Measured properties

| formula | static permittivity, measured |
|---|---|
| Nd2BaZnO5 (I4/mcm, ceramic, microwave frequency) | 22.6 |
| (K0.5Na0.5NbO3)0.995(BaTiO3)0.005 (ceramic, at 10 kHz) | 393 |
| SrCl2 (Fm-3m, fluorite, C1, at 3.75 MHz) | 9.2 |
| CuCl (nantokite, clamped) | 8.3 |
| Ca0.7Nd0.3Ti0.7Al0.3O3 (ceramic, microwave frequency, sintered at 1600 C) | 44 |
| ZnAl2O4 (Fd-3m, ceramic, spinel, microwave frequency, transparent SPS ceramic) | 8.71 |
| KBr (at 10 GHz, 293 to 298 K) | 4.9 |
| Si3N4 (amorphous, film, pyrolytic film deposited at 850 C, NH3/SiH4 = 100, measured N/Si 1.31) | 7 |